Experimental results

Pb6Cr(CrO4)2(SO4)(OH)7FCl (evanichite, trigonal) by measurement -> unit cell c = 9.616 Å
La0.67Ba0.33CoO3 (ceramic, cubic perovskite, pseudocubic cell, slight rhombohedral distortion, oxygen content nominal) by measurement -> unit cell a = 3.846 Å
Cd(OH)1.93Cl0.07 (hydroxychloride VI, single-layer lattice) by measurement -> unit cell a = 3.4 Å, c = 9.9 Å
Ho2CoGe2 (Sc2CoSi2 type, monoclinic, gamma = 117.45 deg) by measurement -> unit cell a = 10.408 Å, b = 10.109 Å, c = 4.166 Å
Al4Cu2Yb (I4/mmm, τ4, Al4Mo2Yb type) by measurement -> unit cell a = 6.386 Å, c = 4.926 Å
Cu0.027Zn0.973 (η, hexagonal) by measurement -> unit cell a = 2.674 Å, c = 4.823 Å
La3Ge2S8I by measurement -> unit cell a = 16.156 Å, b = 7.978 Å, c = 11.018 Å
CoS (P63/mmc, NiAs type, composition may deviate from nominal) by measurement -> unit cell a = 3.37 Å, c = 5.18 Å
Cr7S8 (trigonal) by measurement -> unit cell a = 3.459 Å, c = 5.761 Å
Cu1.79S (digenite, deformed fluorite, cubic, Cu-rich side, 298 K) by measurement -> unit cell a = 5.569 Å
OsP2 (loellingite, 298 K) by measurement -> unit cell b = 5.902 Å
CaThO3 (perovskite type, pseudocubic cell) by measurement -> unit cell a = 8.74 Å